Values from experiment

| composition | cohesive energy [kcal/mol], experimental |
|---|---|
| Al (sublimation enthalpy at 298 K, 298 K) | 77 |
| Sm (enthalpy of vaporization to atoms at 298 K, 298 K) | 49.4 |
| Kr (solid, internal heat of sublimation, 0 K) | 2.68 |
| K (heat of sublimation) | 23 |
| MgCl2 (atomization enthalpy at 298.15 K, 298.15 K) | 246.88 |
| Hf (heat of atomization at 298 K, 298 K) | 160 |
| CdBr2 (298 K) | 156.4 |
| Er (heat of sublimation at 25 C, 298 K) | 74.5 |
| Cs (enthalpy of atomization at 298.15 K, 298 K) | 18.7 |
| Bi (evaporation energy) | 47 |
| Hf (enthalpy of sublimation) | 144.8 |
| Re (atomisation enthalpy at 298 K, 298 K) | 189 |
| Ho (P63/mmc, hcp, heat of sublimation at 25 C, 298 K) | 71.7 |
| C (heat of sublimation) | 170 |
| KI (Fm-3m, rock-salt) | 125.1 |
| V (heat of sublimation at the melting point) | 119.9 |
| Xe (solid) | 3.57 |
| Nd (hexagonal, atomization enthalpy at 298 K, 298 K) | 76 |
| Mn (heat of vaporization to atoms) | 68.3 |
| TeO2 | 241.8 |
| Tl (heat of atomization, 300 K) | 43 |
| Be (enthalpy of atomization at 298.15 K, 298 K) | 78.25 |
| Ru (heat of atomization) | 160 |
| Ir (heat of atomization at 25 C, 298 K) | 160 |